Measured properties

compound	heat capacity (measured) [J/(mol K)]
EuTe (Fm-3m)	52.17
Na2CO3 (318 K)	113
Cr2O3 (mean over 0-100 C, 273 to 373 K)	114
K (Im-3m, bcc, 298 K)	31.4
KOH (from polynomial fit to data, 298.15 K)	63.504
Er (P63/mmc, A3 (hcp), 298 K)	28.11
Pb (mean over range, 273 to 373 K)	25.7
GaAs (F-43m, zincblende)	44.8